Measured properties

## MgSiF6(H2O)6
Measured results
monoclinic angle β: 100 °